Values from experiment

formula & method & unit cell \\
\hline
Tm2NiRuO6 (double perovskite) & experiment & a = 5.23 Å, b = 5.656 Å, c = 7.523 Å \\
Y3Al5O12 (Ia-3d, garnet) & experiment & a = 12.002 Å \\
V3Ni6Ge2 (I-43m, alpha-Mn type) & experiment & a = 8.92 Å \\
GaAs (4 K) & experiment & a = 5.653 Å \\
CaSiO3 (pseudowollastonite (α), four-layer polytype, triclinic, C-1 cell) & experiment & a = 6.853 Å, b = 11.895 Å, c = 19.674 Å \\
Cu2O (cuprite, 299 K) & experiment & a = 4.27 Å \\
Tm (hcp) & experiment & a = 3.537 Å \\
PrCoGe (P4/nmm, PbFCl type) & experiment & a = 4.181 Å, c = 6.842 Å \\
TiO (Fm-3m, NaCl type, about 15% of both Ti and O sites vacant) & experiment & a = 4.18 Å \\
Nb2C (B8_1) & experiment & c = 4.972 Å \\
Na4PuO5 (I4/m, β) & experiment & a = 7.449 Å, c = 4.59 Å \\
Cs2Se(SO3)2 & experiment & a = 9.21 Å, b = 14.45 Å, c = 14.11 Å \\
PbBiSe2 (tetragonal) & experiment & a = 5.26 Å, c = 3.84 Å \\
Al18Mg3Mn2 (Fd-3m, cubic) & experiment & a = 14.529 Å \\
MgTi2O4 (Fd-3m, powder, spinel) & experiment & a = 8.474 Å \\
V2Ti3O9 (schreyerite) & experiment & a = 7.06 Å, b = 5.01 Å, c = 18.74 Å \\
Cu2SnTe3 (F-43m, sphalerite) & experiment & a = 6.04 Å \\
MnAl6 (contains slight Zn, Zn0.03Mn0.96Al6) & experiment & a = 6.498 Å, b = 7.552 Å, c = 8.87 Å \\
Zn2AlSb(OH)12 (zincalstibite, trigonal) & experiment & a = 5.321 Å, c = 9.786 Å \\
Fe7C3 (orthorhombic) & experiment & a = 4.54 Å, b = 6.879 Å, c = 11.942 Å \\
Ca3(AlO2)6(SiO2)12(H2O)18 (levynite) & experiment & a = 13.32 Å \\
BiNbO4 (orthorhombic) & experiment & a = 5.679 Å, b = 11.708 Å, c = 4.982 Å \\
Co2Si (α (orthorhombic)) & experiment & a = 4.918 Å, b = 3.737 Å, c = 7.109 Å \\
PbTe (undoped) & experiment & a = 6.461 Å \\